Measured properties

La(IO3)3 (3d3/2 main line, relative to vacuum, for La) | experimental | core-level binding energy 860.7 eV
PtBi (hexagonal, 4f7/2, oxidized at 0.8 V vs SCE, 90 deg takeoff, for Bi) | experimental | core-level binding energy 157.5 eV
Si (2p1/2, C 1s reference 284.6 eV, for Si) | experimental | core-level binding energy 99.6 eV
In2O3 (film, O 1s, lattice oxygen, C 1s set at 284.58 eV, for O, 298 K) | experimental | core-level binding energy 529.58 eV
Nd (3p3/2, for Nd) | experimental | core-level binding energy 1297 eV
Ho (4p1/2, for Ho) | experimental | core-level binding energy 345 eV
CdPdF4 (3d3/2, for Pd) | experimental | core-level binding energy 343.1 eV
Mg7Si8O22(OH)2 (anthophyllite, 2p, second of two values listed, for Mg) | experimental | core-level binding energy 50.5 eV
Bi2MoO6 (powder, orthorhombic, 1s, Mo-O component, oxygen-deficient sample, C 1s at 284.8 eV, for O) | experimental | core-level binding energy 531.24 eV
Sn (4d5/2, for Sn) | experimental | core-level binding energy 23.9 eV
GaAs ((110) face, 3d, relative to valence band maximum, not corrected for surface shift, for As) | experimental | core-level binding energy 40.7 eV
Zr (4p1/2, for Zr) | experimental | core-level binding energy 28.5 eV
Ba (4s1/2, for Ba) | experimental | core-level binding energy 253 eV
Fe4N (2p, for Fe) | experimental | core-level binding energy 708.5 eV
La (3d3/2, for La) | experimental | core-level binding energy 853.2 eV
NaOH (Na 1s, for Na) | experimental | core-level binding energy 1072.6 eV
Hf (4d3/2, for Hf) | experimental | core-level binding energy 224 eV
Cu (2p1/2, for Cu) | experimental | core-level binding energy 952.5 eV
Mg (2p3/2, apparently relative to vacuum level, for Mg) | experimental | core-level binding energy 52.9 eV
CoOOH (Co 2p3/2, for Co) | experimental | core-level binding energy 780.2 eV
Sn (4s, for Sn) | experimental | core-level binding energy 137 eV
FeTi (2p3/2, relative to Fermi level, for Fe) | experimental | core-level binding energy 707 eV
SiO2 (film, Si 2p, oxide layer under 2 nm on silicon nitride, for Si) | experimental | core-level binding energy 103.8 eV
Tm2O3 (4d5/2, for Tm) | experimental | core-level binding energy 179.5 eV